Another example is MnO2 (β), with a band gap of 0.26 eV. Strontium niobium oxynitride (SrNbO2N) has a band gap of 1.8 eV.